Reported measurements

## PuSiO4 (α, tetragonal)
Experimental results
unit cell: a = 6.904 Å, c = 6.222 Å

## HgI2 (yellow)
Experimental results
unit cell: b = 13.8 Å

## SrSiO3 (monoclinic)
Experimental results
unit cell: a = 12.333 Å, b = 7.146 Å, c = 10.885 Å

## Ti2O3 (R-3c, corundum type, 450 K)
Experimental results
unit cell: a = 5.142 Å, c = 13.731 Å

## V2O5 (film)
Experimental results
unit cell: b = 4.36 Å

## Fe11S12 (pyrrhotite 6C)
Experimental results
unit cell: a = 6.895 Å, b = 11.954 Å, c = 34.518 Å

## ZnGa2Se4 (I-4)
Experimental results
unit cell: a = 5.49 Å, c = 10.9 Å

## Li3In2(PO4)3 (β, monoclinic high-temperature modification)
Experimental results
unit cell: c = 12.29 Å

## Hf3N4 (cubic)
Experimental results
unit cell: a = 6.701 Å

## PbF2 (Fm-3m, fluorite)
Experimental results
unit cell: a = 5.925 Å

## P (Hittorf's (purple), monoclinic)
Experimental results
unit cell: a = 9.21 Å, b = 9.15 Å, c = 22.6 Å

## LuGaZnO4 (R-3m, (1,1)-type)
Experimental results
unit cell: c = 25.28 Å

## Gd(Fe0.83Al0.17)12 (I4/mmm, ThMn12 type)
Experimental results
unit cell: a = 8.49 Å, c = 4.89 Å

## Tl2Te3 (monoclinic)
Experimental results
unit cell: a = 17.413 Å, b = 6.552 Å, c = 7.91 Å

## B2O (powder, tetragonal)
Experimental results
unit cell: a = 9.447 Å, c = 16.166 Å

## Sc2O3 (I213, cubic)
Experimental results
unit cell: a = 9.845 Å

## BaGa2Si2O8 (feldspar)
Experimental results
unit cell: a = 8.727 Å, b = 13.24 Å, c = 14.608 Å

## Co2HfAl (Fm-3m, L2_1)
Experimental results
unit cell: a = 6.019 Å

## CrBe2 (P63/mmc, MgZn2 type (C14))
Experimental results
unit cell: a = 4.24 Å, c = 6.92 Å

## K2Co2(SO4)3 (P213, langbeinite)
Experimental results
unit cell: a = 9.929 Å

## PrZn11 (I41/amd, powder, BaCd11 type)
Experimental results
unit cell: a = 10.65 Å, c = 6.85 Å

## CoTiSn (F-43m, C1_b half-Heusler, 298 K)
Experimental results
unit cell: a = 5.997 Å

## NbI5 (monoclinic)
Experimental results
unit cell: a = 10.58 Å, b = 6.58 Å, c = 13.88 Å

## Ti5O9 (β, triclinic, nonconventional body-centred cell, 298 K)
Experimental results
unit cell: a = 5.577 Å, b = 7.117 Å, c = 26.32 Å

## CoSc (Pm-3m, CsCl type)
Experimental results
unit cell: a = 3.145 Å

## B (R-3m, α-rhombohedral)
Experimental results
unit cell: a = 4.91 Å, c = 12.57 Å

## TaB2 (P6/mmm, C32, 66.3 at% B)
Experimental results
unit cell: a = 3.097 Å, c = 3.225 Å

## Al2SiO5 (ceramic, sillimanite)
Experimental results
unit cell: a = 7.49 Å, b = 7.67 Å, c = 5.77 Å

## CuGaSe2 (I-42d, chalcopyrite, 298 K)
Experimental results
unit cell: a = 5.618 Å, c = 11.01 Å

## Nb3Si (P42/n, powder, Ti3P type)
Experimental results
unit cell: a = 10.23 Å, c = 5.189 Å

## Nb6C5 (δ')
Experimental results
unit cell: a = 5.447 Å, b = 9.435 Å, c = 5.447 Å

## MgTl (Pm-3m, CsCl type)
Experimental results
unit cell: a = 3.628 Å